Ni (at 200 nm, 298 K) by measurement -> refractive index 1